Experimental results

Experiments find that As2S2 (298 K) has a standard entropy of 30.3 cal/(mol K).
Experiment gives EuCl3 (derived from dissociation pressures with auxiliary thermochemical data, 298 K) a standard entropy of 34 cal/(mol K).
Experiments find that SiO2 (α cristobalite, 298 K) has a standard entropy of 10.2 cal/(mol K).
Experiments find that NbOCl3 (298 K) has a standard entropy of 34 cal/(mol K).